Reported measurements

In the laboratory, TaS3 (charge density wave state, full gap 2Delta, optical conductivity) shows an optical gap of 0.16 eV.
According to lab measurements, Tl2Mn2O7 (Fd-3m, pyrochlore, approximate, from onset of optical conductivity, reflectivity Kramers-Kronig analysis, 295 K) has an optical gap of 1.6 eV.
In the laboratory, SiC (R3m, 15R, indirect exciton energy gap (below band gap by exciton binding energy), optical absorption, 6 K) shows an optical gap of 2.99 eV.
In the laboratory, Ge15As10Se75 (amorphous) shows an optical gap of 1.68 eV.
According to lab measurements, V2O5 (direct allowed transition) has an optical gap of 2.3 eV.
According to lab measurements, ZnO (undoped reference value) has an optical gap of 3.34 eV.
In the laboratory, SnS (indirect, optical absorption, 300 K) shows an optical gap of 1.16 eV.
According to lab measurements, ZnO (film, undoped sputtered film, direct-gap Tauc extrapolation, Tauc plot) has an optical gap of 3.3 eV.
According to lab measurements, HfO2 (film, ALD film, direct allowed transition, optical transmittance) has an optical gap of 5.75 eV.
In the laboratory, GeSe2 (amorphous, optical absorption) shows an optical gap of 2.2 eV.
In the laboratory, SnO2 (P42/mnm, film, rutile, direct, pulsed laser deposited on glass, minor SnO in 450 C film, Tauc plot) shows an optical gap of 3.54 eV.
According to lab measurements, As2Se3 (amorphous, approximate absorption edge, optical absorption) has an optical gap of 1.6 eV.
In the laboratory, ZnO (film, Ga-doped (2% Ga2O3 target), sputtered at 100 C, optical transmittance) shows an optical gap of 3.02 eV.
According to lab measurements, Ca2P2O7 has an optical gap of 8.3 eV.
In the laboratory, Zn0.95Co0.05O (P63mc, film, wurtzite, direct, transmittance spectrum fit) shows an optical gap of 3.05 eV.
In the laboratory, NiO (film, direct, nanocrystalline, annealed at 700 C, Tauc plot, 298 K) shows an optical gap of 3.47 eV.
According to lab measurements, P (monolayer, black phosphorus (phosphorene), monolayer, from PL peak position, photoluminescence) has an optical gap of 1.75 eV.
In the laboratory, SnS2 (film, hexagonal, direct, polycrystalline film, Tauc plot) shows an optical gap of 2.92 eV.
According to lab measurements, Mg0.30Zn0.70O (P63mc, film, wurtzite, RF magnetron sputtered, optical transmission absorption edge) has an optical gap of 3.96 eV.
According to lab measurements, CrSi2 (film, indirect transition, Tauc, 298 K) has an optical gap of 0.34 eV.
In the laboratory, As2Se3 (amorphous, bulk glass) shows an optical gap of 1.8 eV.
According to lab measurements, TiO2 (I41/amd, film, anatase, one layer, 66 nm, annealed at 400 C, 30% porosity, Tauc plot) has an optical gap of 3.87 eV.
According to lab measurements, GaP (approximate, absorption edge extrapolation, optical absorption) has an optical gap of 2.36 eV.
In the laboratory, NiO (powder, undoped, direct allowed extrapolation, diffuse reflectance) shows an optical gap of 3.3 eV.